Measurements on PdH (H-implanted Pd, maximum, ion/Pd ratio 1.0) yield a superconducting temperature of 8.8 K.

By experiment, one obtains for Bi2Sr2Ca2Cu3O10 (n = 3 member, approximate, nominal oxygen content) a superconducting temperature of 110 K.

By experiment, one obtains for Ti0.45V0.5Mo0.05 (polycrystal, β, as-cast) a superconducting temperature of 6.9 K.

By experiment, one obtains for BaPb0.75Bi0.25O3 a superconducting temperature of 13.7 K.

By experiment, one obtains for La3Sb4 a superconducting temperature of 0.2 K.

Measurements on YBa2Cu3O7 (ceramic, 78% dense) yield a superconducting temperature of 91 K.

By experiment, one obtains for Tl2Ba2CaCu2O8 (film, 2212, electron-beam precursor, on LaAlO3) a superconducting temperature of 88 K.

By experiment, one obtains for ZrN (Fm-3m, rocksalt) a superconducting temperature of 10.47 K.